## SiC (from vapor phase, for Li)
Measured results
activation energy of diffusion: 1.7 eV

## GaAs (for Zn)
Measured results
activation energy of diffusion: 4.07 eV

## Ge (Fd-3m, diamond, intrinsic, for Ge, 1039 to 1201 K)
Measured results
activation energy of diffusion: 2.97 eV

## PbCl2 (for Pb)
Measured results
activation energy of diffusion: 1.653 eV

## Ag2SO4 (β, for Ag, 373 to 703 K)
Measured results
activation energy of diffusion: 0.58 eV

## GaAs (film, effective value, undoped non-stoichiometric As-rich low-temperature-grown GaAs, for As)
Measured results
activation energy of diffusion: 1.3 eV

## Si (indirect, inferred from gold diffusion assuming vacancy mechanism, for Si)
Measured results
activation energy of diffusion: 4.87 eV

## Si (for In)
Measured results
activation energy of diffusion: 3.77 eV

## SiC (F-43m, polycrystal, 3C, for Si, 2123 to 2573 K)
Measured results
activation energy of diffusion: 9.45 eV

## Pb0.965Sn0.035 (for Sn)
Measured results
activation energy of diffusion: 1.02 eV

## Cu (Fm-3m, fcc, self-diffusion, sum of vacancy formation and migration energies, for Cu)
Measured results
activation energy of diffusion: 2.07 eV

## Be (for Ag, along c, 923 to 1183 K)
Measured results
activation energy of diffusion: 1.7042 eV

## Ag (for Pb, 973 to 1098 K)
Measured results
activation energy of diffusion: 1.65 eV

## Ge (for Sb)
Measured results
activation energy of diffusion: 2.4 eV

## Si (for Ga, 1173 to 1323 K)
Measured results
activation energy of diffusion: 3.89 eV

## KCl (for Tl, 823 to 1003 K)
Measured results
activation energy of diffusion: 1.7 eV

## ZnSe (for Cu)
Measured results
activation energy of diffusion: 0.6 eV

## Fe (γ (austenite), for C)
Measured results
activation energy of diffusion: 1.47 eV

## CaF2 (Fm-3m, fluorite type, for F, 623 to 1213 K)
Measured results
activation energy of diffusion: 2 eV

## Fe (bcc, for Fe)
Measured results
activation energy of diffusion: 2.55 eV

## Ni (bulk self-diffusion, for Ni)
Measured results
activation energy of diffusion: 2.96 eV

## Si (for Si, 1493 to 1673 K)
Measured results
activation energy of diffusion: 4.86 eV

## Si (effective diffusivity, enhanced low-temperature regime, approximate, for O, 623 to 973 K)
Measured results
activation energy of diffusion: 1.5 eV

## CsC24 (stage-2 graphite intercalation compound, for Cs)
Measured results
activation energy of diffusion: 0.077 eV